Xe (solid, approximate, sum of latent heats of melting and vaporisation) by measurement -> cohesive energy 14.9 kJ/mol
Os (standard enthalpy of atomization, 298 K) by measurement -> cohesive energy 782 kJ/mol